Measured properties

NdOs4As12 (Im-3, filled skutterudite, approximate, low-temperature Curie-Weiss range) by measurement -> Curie-Weiss temperature 1.2 K
Mn3(Cr(CN)6)2(H2O)15 (polycrystal) by measurement -> Curie-Weiss temperature -39.5 K
Tm (P63/mmc, hcp, in the basal plane) by measurement -> Curie-Weiss temperature -17 K
MnO by measurement -> Curie-Weiss temperature -540 K
UGa2 (hexagonal, fit with temperature-independent susceptibility term, along a) by measurement -> Curie-Weiss temperature 134 K
NdScO3 (Pnma, orthorhombic, Pbnm) by measurement -> Curie-Weiss temperature -32 K
CePdIn (P-62m, Fe2P type, Curie-Weiss fit above 100 K, along a) by measurement -> Curie-Weiss temperature -65 K
Sm0.55Sr0.45MnO3 (grown and cooled in oxygen) by measurement -> Curie-Weiss temperature 270 K
CsMnFeF6 (modified pyrochlore, from data above 150 K) by measurement -> Curie-Weiss temperature -287 K
Pr2(SO4)3 (65 to 370 K) by measurement -> Curie-Weiss temperature -44 K
ErAl2 by measurement -> Curie-Weiss temperature 14 K
UIr2Ge2 (P4/nmm, HT modification, CaBe2Ge2 type) by measurement -> Curie-Weiss temperature -230 K
UPd2(Al0.8Ga0.2)3 (high-temperature Curie-Weiss fit, in the basal plane) by measurement -> Curie-Weiss temperature 0 K
CeP (Fm-3m, NaCl type) by measurement -> Curie-Weiss temperature -8 K
K5V3F14 (fit over 190-500 K) by measurement -> Curie-Weiss temperature -77 K
U2Os3Al9 (Y2Co3Ga9 type, along [001]) by measurement -> Curie-Weiss temperature -148 K
YMnO3 (hexagonal) by measurement -> Curie-Weiss temperature -708 K
Y2Mn2O7 (Fd-3m, pyrochlore) by measurement -> Curie-Weiss temperature 42 K
CoO (Fm-3m, NaCl type) by measurement -> Curie-Weiss temperature -330 K
Nd12B11O31F7 (polycrystal, 75 to 300 K) by measurement -> Curie-Weiss temperature -46.5 K
(Ni0.94Fe0.06)79P13B8 (amorphous, from high-temperature susceptibility, corrected for Ni79P13B8 matrix) by measurement -> Curie-Weiss temperature 121 K
FeF3 (amorphous, film, approximate) by measurement -> Curie-Weiss temperature -490 K
CuClLa(Nb0.6Ta0.4)2O7 (P4/mmm) by measurement -> Curie-Weiss temperature -3.8 K
FeO (NaCl type, rhombohedrally distorted) by measurement -> Curie-Weiss temperature -570 K
Pb0.967Gd0.033Te (Fm-3m, NaCl structure, n-type, Curie-Weiss fit over 20-200 K) by measurement -> Curie-Weiss temperature -1.7 K
Pr2O2Bi (polycrystal) by measurement -> Curie-Weiss temperature -25.1 K
Tb2O3 by measurement -> Curie-Weiss temperature -13 K
EuCd2Sb2 (P-3m1, CaAl2Si2 type) by measurement -> Curie-Weiss temperature 3 K
(Cr0.4Ti0.6)5S6 (Curie-Weiss fit with temperature-independent term) by measurement -> Curie-Weiss temperature -29 K
Fe0.02Au0.98 (approximate, spin-glass alloy) by measurement -> Curie-Weiss temperature -1 K
ErAl2 (Fd-3m, C15) by measurement -> Curie-Weiss temperature 14 K
CeSi1.85 (I41/amd, α-ThSi2 type) by measurement -> Curie-Weiss temperature -110 K